Experiments find that Fe (from low-temperature heat capacity, calorimetric) has a Debye temperature of 430 K.
Experiment gives Cu (average over temperature range of specific-heat data, calorimetric) a Debye temperature of 315 K.
Experiments find that Al (fit where heat capacity is half the Dulong-Petit value, calorimetric) has a Debye temperature of 394 K.
Experiments find that TiB2 (low temperature, acoustic modes only convention, calorimetric) has a Debye temperature of 807 K.
Experiment gives PbTe (Fm-3m, cubic NaCl, three-dimensional Debye fit, 50 K to room temperature, calorimetric) a Debye temperature of 130 K.
Experiments find that KI (Fm-3m, NaCl structure, from Debye-Waller factors, diffraction, 298 K) has a Debye temperature of 117 K.
Experiments find that Pb0.47Sn0.53Te (Fm-3m, 6.6e+19 carriers per cm³, NaCl type, elastic) has a Debye temperature of 180 K.
Experiments find that W (high-temperature value, T > theta/5, calorimetric) has a Debye temperature of 315 K.
Experiments find that Ti (hcp) has a Debye temperature of 427 K.
Experiment gives NaI (elastic) a Debye temperature of 156 K.
Experiment gives KF (Fm-3m, NaCl structure, near 0 K, elastic, 0 K) a Debye temperature of 332.8 K.
Experiments find that NaCl (from specific heat at T near half the Debye temperature, calorimetric) has a Debye temperature of 280 K.
Experiments find that Cs (calorimetric) has a Debye temperature of 43 K.
Experiment gives Cr a Debye temperature of 610 K.
Experiments find that In (crystalline state) has a Debye temperature of 109 K.
Experiments find that AgI (F-43m, zincblende) has a Debye temperature of 134 K.
Experiment gives Y (calorimetric, 0 K) a Debye temperature of 268 K.
Experiments find that Se (α-monoclinic, below 20 K) has a Debye temperature of 128 K.
Experiments find that Y (P63/mmc, hcp, diffraction, 298 K) has a Debye temperature of 219 K.
Experiments find that Sr (effective value at T near half the Debye temperature, calorimetric) has a Debye temperature of 170 K.
Experiment gives Ag (polycrystal, from polycrystalline elastic constants, isotropic averaging, elastic) a Debye temperature of 212 K.
Experiment gives CuInTe2 a Debye temperature of 167 K.
Experiment gives Sn38Sb8I8 (powder, inverse clathrate, diffraction) a Debye temperature of 159 K.
Experiments find that CdGeAs2 (tetragonal) has a Debye temperature of 253 K.
Experiment gives Ga (orthorhombic, measured at about half the Debye temperature) a Debye temperature of 240 K.
Experiment gives ThNi5 (polycrystal, calorimetric) a Debye temperature of 365.5 K.
Experiment gives Ho (elastic, 298 K) a Debye temperature of 183 K.
Experiments find that La2Te3 (I-43d, Th3P4 type, from lattice specific heat at 70 K, calorimetric, 70 K) has a Debye temperature of 190 K.
Experiments find that Ag (Fm-3m, fcc, calorimetric, 298 K) has a Debye temperature of 221 K.
Experiment gives Cu (from Bloch-Gruneisen description of resistivity, resistivity) a Debye temperature of 333 K.
Experiment gives Ga (from data between one third of the Debye temperature and the Debye temperature, resistivity) a Debye temperature of 205 K.
Experiment gives Gd (α, elastic, 0 K) a Debye temperature of 182 K.